Reported measurements

When ZnO (P63mc, wurtzite, E1, bulk sample) is measured, the zone-centre LO phonon is 583 cm⁻¹.

Researchers measured ZnO (P63mc, wurtzite, E1, bulk) and found that its zone-centre LO phonon is 591 cm⁻¹.

When CdSe (A1 or E1 not distinguished) is measured, the zone-centre LO phonon is 207.25 cm⁻¹.

When CdSe (P63mc, wurtzite, A1) is measured, the zone-centre LO phonon is 211 cm⁻¹.

Researchers measured CaO (Fm-3m, film, NaCl type) and found that its zone-centre LO phonon is 564 cm⁻¹.

When NiO (298 K) is measured, the zone-centre LO phonon is 577 cm⁻¹.

Researchers measured ZnO (P63mc, wurtzite, E1, in the basal plane, 298 K) and found that its zone-centre LO phonon is 588 cm⁻¹.

When BN (F-43m, cubic, zinc blende, 298 K) is measured, the zone-centre LO phonon is 1305 cm⁻¹.

When ZnS0.330Se0.670 (higher-frequency of two LO modes) is measured, the zone-centre LO phonon is 324 cm⁻¹.

Researchers measured CdS (P63mc, wurtzite, E1) and found that its zone-centre LO phonon is 305 cm⁻¹.

When CdTe (F-43m, zincblende) is measured, the zone-centre LO phonon is 169 cm⁻¹.

When CaF2 (Fm-3m, fluorite, 298 K) is measured, the zone-centre LO phonon is 463 cm⁻¹.

When LiF (derived from TO frequency and measured dielectric constants) is measured, the zone-centre LO phonon is 637.1 cm⁻¹.

When RbBr (Fm-3m, NaCl type) is measured, the zone-centre LO phonon is 127 cm⁻¹.

When GaN (298 K) is measured, the zone-centre LO phonon is 744 cm⁻¹.

When GaN (P63mc, film, wurtzite, A1, Mg-doped p-type) is measured, the zone-centre LO phonon is 734.2 cm⁻¹.

Researchers measured NaI and found that its zone-centre LO phonon is 181 cm⁻¹.

Researchers measured NaI (Fm-3m, rock salt) and found that its zone-centre LO phonon is 178 cm⁻¹.

When NaF is measured, the zone-centre LO phonon is 434 cm⁻¹.

When InP (300 K) is measured, the zone-centre LO phonon is 351 cm⁻¹.

When CdTe (from spacing of oscillatory peaks, n-type, 1.8 K) is measured, the zone-centre LO phonon is 169 cm⁻¹.

Researchers measured SiC (F-43m, film, zincblende) and found that its zone-centre LO phonon is 969 cm⁻¹.

When CdSe (P63mc, wurtzite, A1 (E parallel to c)) is measured, the zone-centre LO phonon is 211 cm⁻¹.

Researchers measured CdTe (from spacing of edge emission peaks, 1.6 K) and found that its zone-centre LO phonon is 177 cm⁻¹.